CdSnO3 (E_g = 3.0 eV) is a semiconductor. With a gap of approximately 2.52 eV, Cd4GeS6 is a semiconductor.